By experiment, one obtains for Li2SO4 (α, monoclinic, 293 K) a density of 2.221 g/cm³.

By experiment, one obtains for Mg2B8O14(H2O)5 (halurgite) a density of 2.19 g/cm³.